Values from experiment

When TlAl(SeO4)2(H2O)12 (at 589 nm, alum) is measured, the refractive index is 1.5.
When KH2PO4 (at 600 nm, in air, in the basal plane) is measured, the refractive index is 1.5.
When PbCO3 (Pnma, at 589 nm, cerussite, middle principal value) is measured, the refractive index is 2.1.
Researchers measured Pb5(PO4)3Cl (at 589 nm, apatite, along c) and found that its refractive index is 2.
Researchers measured Al2O3 (at 589 nm, hexagonal, middle principal value) and found that its refractive index is 1.8.
Researchers measured Se (at 1060 nm, trigonal, greatest principal value) and found that its refractive index is 3.6.
Researchers measured LiNbO3 (at 1300 nm, along c) and found that its refractive index is 2.1.
When ZnS (ceramic, at 8000 nm, hot pressed, 298 K) is measured, the refractive index is 2.2.
Researchers measured GaP (F-43m, at 1030 nm, zincblende) and found that its refractive index is 3.1.
When Na2K8(SO4)5 (at 589 nm, in the basal plane) is measured, the refractive index is 1.5.
Researchers measured CaSO4(H2O)2 (at 589 nm, gypsum, middle principal value) and found that its refractive index is 1.5.
When BaSi2O5 (at 589 nm, β-sanbornite, triclinic, least principal value) is measured, the refractive index is 1.6.